{"formula": "SiO2 (α-quartz, along c, 283 K)", "source": "lab-measured", "linear thermal expansion coefficient [10⁻⁶/K]": 7.5}
{"formula": "BeO (99.5% pure)", "source": "lab-measured", "linear thermal expansion coefficient [10⁻⁶/K]": 6}
{"formula": "Al2O3 (ceramic, 99.8% alumina, commercial grade, 73 to 298 K)", "source": "lab-measured", "linear thermal expansion coefficient [10⁻⁶/K]": 3.4}
{"formula": "YbB6 (mean from 293 K to the range 773-1073 K)", "source": "lab-measured", "linear thermal expansion coefficient [10⁻⁶/K]": 5.8}